Experimental results

## LiIO3 (at 404.7 nm, in the basal plane, 298 K)
Lab-measured results
refractive index: 1.9

## TiO2 (film, at 1000 nm)
Lab-measured results
refractive index: 2.2

## Cu (film, at 600 nm)
Lab-measured results
refractive index: 0.19

## Pb4Cu4Cl8O4(H2O)5 (at 510 nm, cumengite, along c)
Lab-measured results
refractive index: 1.9

## SiO2 (at 1000 nm, quartz, along c)
Lab-measured results
refractive index: 1.5

## NaCr(SiO3)2 (at 589 nm, middle principal value)
Lab-measured results
refractive index: 1.8

## Os (at 633 nm)
Lab-measured results
refractive index: 3.9

## ScF3 (film, at 300 nm)
Lab-measured results
refractive index: 1.5

## ZnTe (at 589 nm)
Lab-measured results
refractive index: 3

## Mg2Ca5O(SiO3)6 (at 589 nm, greatest principal value)
Lab-measured results
refractive index: 1.6

## (NH4)2SiF6 (at 589 nm)
Lab-measured results
refractive index: 1.4

## KCe(SO4)2(H2O) (P21/c, at 591 nm, greatest principal value, 298 K)
Lab-measured results
refractive index: 1.6

## Be3Al2Si6O18 (at 589 nm, beryl, aquamarine, least principal value)
Lab-measured results
refractive index: 1.6

## LiNbO3 (at 1550 nm, along c)
Lab-measured results
refractive index: 2.1

## ZnSiAs2 (I-42d, at 10000 nm, along c)
Lab-measured results
refractive index: 3.2

## Al6Si2O13 (mullite, mean index)
Lab-measured results
refractive index: 1.6